Dy (P63/mmc, hcp, 298 K) | measured | linear thermal expansion coefficient 9.9 10⁻⁶/K
TiO2 (I41/amd, anatase, in the basal plane, 298 K) | measured | linear thermal expansion coefficient 4.1 10⁻⁶/K
Th (373 to 473 K) | measured | linear thermal expansion coefficient 12 10⁻⁶/K
BaAl2Si2O8 (P6/mmm, hexacelsian, 573 to 1273 K) | measured | linear thermal expansion coefficient 8 10⁻⁶/K
U (Cmcm, α, quenched, 900 K) | measured | linear thermal expansion coefficient 28 10⁻⁶/K
Fe (α, 500 K) | measured | linear thermal expansion coefficient 15 10⁻⁶/K
SiC | measured | linear thermal expansion coefficient 4.3 10⁻⁶/K
W (373 K) | measured | linear thermal expansion coefficient 4.3 10⁻⁶/K
Si (Fd-3m, diamond, 273 to 1673 K) | measured | linear thermal expansion coefficient 4 10⁻⁶/K
Al2O3 (fiber) | measured | linear thermal expansion coefficient 7 10⁻⁶/K
Al2O3 (α) | measured | linear thermal expansion coefficient 8 10⁻⁶/K
Th0.4799Sm0.5201O1.73995 (mean, solid solution, 298 to 2000 K) | measured | linear thermal expansion coefficient 11 10⁻⁶/K
Al6Si2O13 (polycrystal, 298 to 1273 K) | measured | linear thermal expansion coefficient 5.1 10⁻⁶/K
La2Ce2O7 (mean value) | measured | linear thermal expansion coefficient 10 10⁻⁶/K
Th (α, 298 to 1273 K) | measured | linear thermal expansion coefficient 12 10⁻⁶/K
Al2O3 (R-3c, α (corundum), 298 to 573 K) | measured | linear thermal expansion coefficient 6.9 10⁻⁶/K